Experimental results

[measured] Ni (film, ultra-high vacuum): work function = 5.1 eV
[measured] Nd2O3 (apparent (Richardson) work function): work function = 2.96 eV
[measured] BaB6 (cubic hexaboride, Richardson work function, hot cathode surface): work function = 3.45 eV
[measured] Sn (polycrystal, β): work function = 4.5 eV
[measured] Ru ((001) face): work function = 5.52 eV
[measured] Ir: work function = 5.03 eV
[measured] Zn (average of literature values): work function = 4.29 eV
[measured] SnO2 (film, polycrystalline thin film): work function = 4.75 eV
[measured] Tb2O3 (apparent (Richardson) work function): work function = 2.1 eV
[measured] Rh (Fm-3m, fcc, thermal work function): work function = 4.68 eV
[measured] W (approximate value): work function = 4.5 eV
[measured] Cr (Im-3m, bcc): work function = 4.45 eV
[measured] ZrC (melted sample, Richardson constant A = 140 A/cm2/K2): work function = 4 eV
[measured] ZnO (film, 1e+21 carriers per cm³, Ga-doped, highly n-type, polished cross-section, Ar-sputtered): work function = 4.26 eV
[measured] B: work function = 4.5 eV
[measured] W ((111) face): work function = 4.39 eV
[measured] Re (1600 to 2200 K): work function = 4.8 eV
[measured] LaB6 (film, from Richardson plot, thick coating): work function = 2.7 eV
[measured] Sr (average over several experimental determinations): work function = 2.35 eV
[measured] Tb2O3 (apparent, from Richardson plot): work function = 2.1 eV
[measured] Fe2O3 (average for clean surface): work function = 5.4 eV
[measured] W (polycrystal, Richardson plot value, fitted with A): work function = 4.54 eV
[measured] Sc (P63/mmc, close-packed hexagonal): work function = 3.3 eV
[measured] Ti: work function = 4.28 eV